Reported measurements

compound	diffusion prefactor D0 (experimental) [cm²/s]
ZnTe (for In, 1373 to 1573 K)	4
Hf (α (hexagonal), for Hf, along c, 1470 to 1883 K)	0.86
Fe0.747Ni0.25Mo0.003 (for Fe, 1273 to 1473 K)	3.09
Fe (Im-3m, α, approximate value, for C)	0.02